Values from experiment

According to lab measurements, PbTl2 has a superconducting temperature of 4.1 K.

According to lab measurements, UCoGe (Pnma, TiNiSi type) has a superconducting temperature of 0.8 K.